formula & method & superconducting temperature [K] \\
\hline
Ca3Ir4Sn13 (cP40) & experiment & 7.1 \\
TaSe2 (4H, approximate) & experiment & 2.9 \\
Pt3Y7 (D10_2) & experiment & 0.82 \\
Yb2.75C60 & experiment & 6 \\
V3Ge (maximum reported value) & experiment & 6 \\
Mo0.78Ge0.22 (amorphous, film) & experiment & 7.5 \\
Re0.71V0.29 (Pm-3n, A15) & experiment & 8.4 \\
Mo32Ru48P20 (amorphous) & experiment & 4.08 \\
YBa2Cu3O7 (1-2-3, orthorhombic, approximate) & experiment & 93 \\
Ti3Pt (Pm-3n, A15, highest reported, composition may deviate from 3:1) & experiment & 0.5 \\
LaOs4Sb12 (Im-3, filled skutterudite) & experiment & 0.74 \\
Ba2YCu3O7 (one rounded value for the whole rare-earth series) & experiment & 90 \\
Tl2Ba2CaCu2O8 (Tl-2212, zero resistance) & experiment & 106 \\
Bi (amorphous, film) & experiment & 5 \\
Ta (high purity, extrapolated to zero field) & experiment & 4.457 \\
Nb3Al (Pm-3n, A15, may be Al-deficient from 3:1) & experiment & 18.9 \\
PbMo6S6Se2 & experiment & 5 \\
ErRh4B4 (re-entrant, normal again below about 0.9 K) & experiment & 8.5 \\
PbNb3 (Pm-3n, A15, formed under high pressure and temperature) & experiment & 9.6 \\
Zr5Re24 (I-43m, α-Mn type (χ phase)) & experiment & 4.75 \\
Rb2CsC60 (approximate value) & experiment & 29 \\
Zr & experiment & 0.546 \\
FeSe0.8Te0.2 (film, highest value reached in thin films) & experiment & 23 \\
SN (polymeric (SN)x) & experiment & 0.33 \\